According to lab measurements, In2O3 (Ia-3, C-type rare-earth oxide (bixbyite), In site 1, all bonds equal, for In-O) has a bond length of 2.18 Å.
According to lab measurements, Cd (hcp, for Cd-Cd, 293 K) has a bond length of 2.978 Å.
According to lab measurements, Na2Pt(CN)4Br2(H2O)2 (Pnma, for C-N) has a bond length of 1.156 Å.
In the laboratory, Y2SiO5 (C2/c, monoclinic C2/c, mean over 6-coordinate Y(II) site, for Y-O) shows a bond length of 2.252 Å.
According to lab measurements, Cu3AsS4 (enargite, Cu(1) site, shortest, for Cu-S) has a bond length of 2.3 Å.
According to lab measurements, AlP (F-43m, sphalerite, for Al-P) has a bond length of 2.351 Å.
In the laboratory, Eu3O4 (CaFe2O4 type, Eu2+ site, six prism O neighbours, for Eu-O) shows a bond length of 2.67 Å.
In the laboratory, DyCo2Si2 (I4/mmm, ThCr2Si2 type, for Si-Si) shows a bond length of 2.511 Å.